compound & method & electron mobility [cm²/(V s)] \\
\hline
SiC (6H, along a) & experiment & 450 \\
Ga0.47In0.53As (film, 8e+13 carriers per cm³, undoped epitaxial layer, lattice matched on InP, Hall, 77 K) & experiment & 80000 \\
Mg2Sn0.7Ge0.3 (polycrystal, heavily Sb-doped n-type, Hall, 298 K) & experiment & 43 \\
ZnTe & experiment & 350 \\
GaN (P63mc, wurtzite, bulk) & experiment & 1200 \\
GaAs (1.8e+07 carriers per cm³, undoped semi-insulating, VGF grown, 300 K) & experiment & 6700 \\
SiC (alpha, wurtzite, 300 K) & experiment & 500 \\
Cu (Hall, 298 K) & experiment & 35 \\